Measured properties

- Si (amorphous, film, undoped a-Si:H, 10 at.% H, capacitively coupled glow discharge, deuterium tracer, for H): activation energy of diffusion (experimental) 1.4 eV
- CdSe (Cd pressure 0.1 atm, for Se, 973 to 1273 K): activation energy of diffusion (experimental) 4.43 eV
- Ar (solid, large crystals, for Ar): activation energy of diffusion (experimental) 0.165 eV
- Ti (Im-3m, β, above about 1200 C, for Mo): activation energy of diffusion (experimental) 2.8187 eV
- CsI (Pm-3m, CsCl structure, for Cs, 593 to 823 K): activation energy of diffusion (experimental) 1.53 eV
- Si (for As, 1223 to 1423 K): activation energy of diffusion (experimental) 4.11 eV
- Ag2O (powder, pressed powder, for Ag, 293 to 433 K): activation energy of diffusion (experimental) 0.3 eV
- CdSe (self-diffusion, Se-saturated, for Cd, 1033 to 1212 K): activation energy of diffusion (experimental) 2.37 eV
- CdTe (In/Cd source, for In, 773 to 1073 K): activation energy of diffusion (experimental) 1.82 eV
- UO2 (tritium, neutron-irradiated, for H, 773 to 1273 K): activation energy of diffusion (experimental) 1.8907 eV
- Kr (solid, for Kr): activation energy of diffusion (experimental) 0.208 eV
- Si (for Au): activation energy of diffusion (experimental) 1.6 eV